formula	extinction coefficient (experimental)
CrN (film, at 800 nm, carlsbergite)	1.623
Si (at 400 nm)	0.387